Measured properties

TiO2 (Pbca, at 436 nm, brookite, greatest principal value, 298 K) was studied experimentally, and its refractive index equals 2.9416. CaTiSiO5 (at 589 nm, titanite, greatest principal value) was studied experimentally, and its refractive index equals 2.034. As measured, NH4H2PO4 (at 486 nm, along c) is found to have a refractive index of 1.4847. Na2Ti2Si2O9 (Pbcn, at 589 nm, lorenzenite, least principal value) was studied experimentally, and its refractive index equals 1.91. As2S3 (amorphous, typical value) was studied experimentally, and its refractive index equals 2.6. Ca3Si2O7(H2O)3 (at 589 nm, afwillite) was studied experimentally, and its refractive index equals 1.62. Al2O3 (sapphire, Ti-doped, in 700-1100 nm laser range) was studied experimentally, and its refractive index equals 1.76. As measured, SiC (at 589 nm, β) is found to have a refractive index of 2.63. As measured, SiO2 (at 589 nm, α quartz, in the basal plane) is found to have a refractive index of 1.5442. NH4H2PO4 (at 633 nm, along c) was studied experimentally, and its refractive index equals 1.48. As measured, MnSO4(H2O)1 (at 589 nm, szmikite, middle principal value) is found to have a refractive index of 1.595. BaNa2Al4Si4O16 (at 589 nm, banalsite, natural mineral, near-ideal composition, middle principal value) was studied experimentally, and its refractive index equals 1.571. Ca4Al2O7(H2O)12 (at 589 nm, greatest principal value) was studied experimentally, and its refractive index equals 1.537. As measured, HgI2 (at 589 nm, red form, along c) is found to have a refractive index of 2.455. As measured, Al2SiO4F2 (at 589 nm, topaz) is found to have a refractive index of 1.6. As measured, CaAl2Si2O8 (at 589 nm, anorthite, single listed index) is found to have a refractive index of 1.58. As measured, Al2O3 (R-3c, at 2000 nm, sapphire, along c) is found to have a refractive index of 1.73. Ca10(PO4)6(CO3)(H2O) (at 589 nm, carbonate-apatite, in the basal plane) was studied experimentally, and its refractive index equals 1.628. As measured, (NH4)4Th(NCS)8(H2O)2 (at 589 nm, middle principal value) is found to have a refractive index of 1.735. SrCO3 (at 589 nm, strontianite, least principal value) was studied experimentally, and its refractive index equals 1.516. As measured, MoO3 (at 589 nm, middle principal value) is found to have a refractive index of 2.27. As measured, Mg3Ca(CO3)4 (R32, at 589 nm, huntite, average index of fine-grained aggregate) is found to have a refractive index of 1.617. (PbMg0.3333Nb0.6667O3)0.58(PbTiO3)0.42 (at 633 nm, poled along <001>, in the basal plane, 298 K) was studied experimentally, and its refractive index equals 2.622. Al2O3 (R-3c, at 579.066 nm, sapphire, synthetic, in the basal plane, 297 K) was studied experimentally, and its refractive index equals 1.7687.